Reported measurements

[experimental] Au0.6Pt0.4 (single-phase solid solution): resistivity = 40 μΩ cm
[experimental] TiN (δ, cubic): resistivity = 25 μΩ cm
[experimental] Ti (printed as conductivity, 298 K): resistivity = 41.7 μΩ cm
[experimental] WSi2 (film, approximate value): resistivity = 30 μΩ cm